Laboratory data

As measured, P (P2/c, Hittorf (violet, type V red), bridging bond linking crossed tubes, for P-P) is found to have a bond length of 2.2 Å.
As measured, Dy (P63/mmc, hcp, for Dy-Dy, 293 K) is found to have a bond length of 3.5 Å.